Task: give the experimental result for Fe2O3.
Answer: Vickers hardness 5 GPa

Q: What Vickers hardness has been measured for Ni0.74Al0.26 (298 K)?
A: 2.04 GPa.

Task: give the experimental result for (Fe0.75B0.15Si0.1)96Nb4 (amorphous).
Answer: Vickers hardness 10.6 GPa

Task: give the experimental result for Ti2AlC (polycrystal).
Answer: Vickers hardness 3.79 GPa

Q: What Vickers hardness has been measured for Pt (polycrystal, 99.99% pure, vacuum annealed 3 h at 1580 K, 1273 K)?
A: 0.17 GPa.

Q: What Vickers hardness has been measured for Cu3Al2 (polycrystal, δ, 49 N load)?
A: 6.35 GPa.

Task: give the experimental result for GaAs ((100) face).
Answer: Vickers hardness 7 GPa

Q: What Vickers hardness has been measured for BN (cubic)?
A: 48 GPa.

Task: give the experimental result for C (diamond, approximate value, conventional indentation).
Answer: Vickers hardness 150 GPa

Q: What Vickers hardness has been measured for Re (P63/mmc, hcp, as cast)?
A: 1.42 GPa.

Q: What Vickers hardness has been measured for SiC?
A: 27 GPa.

Q: What Vickers hardness has been measured for Mg3Si4O10(OH)2 (talc, polished section, 10 um indent diagonal)?
A: 0.02 GPa.